CaGaSi has a band gap of 0 eV. It is a metal.

Mg2Si's band gap is about 0.78 eV.

Ir4Si10Y5 has a band gap of 0 eV. It is a metal.

LaSi10 is metallic, so its band gap is 0 eV.